Measured properties

- Ca(BO2)2 (298 K): standard entropy (experimental) 104.85 J/(mol K)
- CaSO4(H2O)2 (gypsum, 298 K): standard entropy (experimental) 194.1 J/(mol K)
- LiF (298 K): standard entropy (experimental) 35.86 J/(mol K)
- Ru (hcp, 298 K): standard entropy (experimental) 28.9 J/(mol K)
- Na2SeO4(H2O)10 (derived from Gibbs energy and enthalpy, 298.15 K): standard entropy (experimental) 623.93 J/(mol K)
- SiC (cubic): standard entropy (experimental) 17 J/(mol K)
- Be2SiO4 (trigonal): standard entropy (experimental) 64 J/(mol K)
- Ni0.35Si0.65 (cubic, 298 K): standard entropy (experimental) 22 J/(mol K)
- Mg3Al2Si3O12 (pyrope, 298.15 K): standard entropy (experimental) 266.36 J/(mol K)
- S (monoclinic (β), 298.15 K): standard entropy (experimental) 33.028 J/(mol K)
- Fe7S8 (pyrrhotite, 298 K): standard entropy (experimental) 485.8 J/(mol K)
- VO (298 K): standard entropy (experimental) 42.7 J/(mol K)
- Fe (α): standard entropy (experimental) 27.12 J/(mol K)
- LiOH(H2O) (monoclinic): standard entropy (experimental) 71 J/(mol K)
- Cu2O (298 K): standard entropy (experimental) 92.4 J/(mol K)
- Re3Cl9 (hexagonal, 298 K): standard entropy (experimental) 372 J/(mol K)
- Yb (298 K): standard entropy (experimental) 59.9 J/(mol K)
- ZnSb (rhombic, 298 K): standard entropy (experimental) 82.6 J/(mol K)
- MnCl2 (298 K): standard entropy (experimental) 117 J/(mol K)
- Sb2O5 (cubic, 298 K): standard entropy (experimental) 125.1 J/(mol K)
- Sb2Se3 (298.15 K): standard entropy (experimental) 213 J/(mol K)
- HgSe (α, selected value, weighted second and third law average, 298 K): standard entropy (experimental) 98.5 J/(mol K)
- CaSO4 (anhydrous, 298 K): standard entropy (experimental) 106.5 J/(mol K)
- Tb (P63/mmc, hcp, 298 K): standard entropy (experimental) 73.5 J/(mol K)